According to lab measurements, Fe3GaAs (approximate, precipitates in GaAs) has a Curie temperature of 100 °C.

According to lab measurements, Ni0.488Fe0.512 (nominal 50% Ni by weight, hydrogen annealed) has a Curie temperature of 500 °C.

In the laboratory, MnBi (pyrrhotite type, on heating; 340 C on cooling) shows a Curie temperature of 360 °C.

In the laboratory, Co (above the hexagonal phase's transformation at 480 C) shows a Curie temperature of 1124 °C.

According to lab measurements, Ni (approximate) has a Curie temperature of 350 °C.

According to lab measurements, NiAlFeO4 (spinel) has a Curie temperature of 198 °C.

In the laboratory, Ni3Fe shows a Curie temperature of 620 °C.

According to lab measurements, NiFe2O4 (spinel) has a Curie temperature of 570 °C.

According to lab measurements, Fe2O3 (R-3c, α (hematite, corundum type), loss of weak ferromagnetism) has a Curie temperature of 675 °C.

According to lab measurements, Fe3O4 (magnetite, natural sample) has a Curie temperature of 580 °C.

In the laboratory, NdFe10.5V1.5 (I4/mmm, ThMn12 type) shows a Curie temperature of 377 °C.

According to lab measurements, Co0.17Pt0.83 (slowly cooled alloy) has a Curie temperature of 53 °C.

In the laboratory, MnBi (low-temperature phase (LTP), first-order transition, coincides with phase decomposition) shows a Curie temperature of 360 °C.

In the laboratory, Fe (bcc, ferrite, very dilute C in alpha-Fe) shows a Curie temperature of 770 °C.

According to lab measurements, Mn1.11Al0.89 (τ, tetragonal, metastable phase, 72 wt% Mn) has a Curie temperature of 380 °C.

According to lab measurements, Li0.85Fe1.45Ti0.7O4 (ceramic, spinel) has a Curie temperature of 318 °C.

In the laboratory, MgGa0.4Fe1.6O4 (Fd-3m, polycrystal, spinel, slowly cooled) shows a Curie temperature of 246 °C.